Experimental results

## Zr2Si
Lab-measured results
density: 5.8 g/cm³

## SiO2 (low cristobalite, 301 K)
Lab-measured results
density: 2.32 g/cm³

## TiB2 (ceramic, listed as bulk density)
Lab-measured results
density: 4.5 g/cm³

## SiSn2S4 (monoclinic)
Lab-measured results
density: 3.869 g/cm³